Laboratory data

- POBr2Cl: melting point (experimental) 30 °C
- CeSi2 (tetragonal): melting point (experimental) 1620 °C
- USi (incongruent, approximate): melting point (experimental) 1600 °C
- CdGd2S4 (I-43d, Th3P4 type): melting point (experimental) 1620 °C
- TiCo2 (TiCo2(h), Laves, incongruent, Co-rich at 68.75 at.% Co): melting point (experimental) 1210 °C
- Ca4Ti3O10 (incongruent): melting point (experimental) 1755 °C
- YCl3: melting point (experimental) 716 °C
- K2Si2O5 (congruent): melting point (experimental) 1045 °C
- Mg2Yb: melting point (experimental) 718 °C
- NH4HCO3 (decomposition begins at 36-60 C): melting point (experimental) 107.5 °C
- AgMg (body-centred cubic): melting point (experimental) 840 °C
- NbC (film, fcc): melting point (experimental) 3480 °C
- NbC0.79 (congruent, 44 at.% C): melting point (experimental) 3613 °C
- NaBeF3: melting point (experimental) 377 °C
- PbCl2 (cotunnite): melting point (experimental) 501 °C
- Y3Fe5O12: melting point (experimental) 1582 °C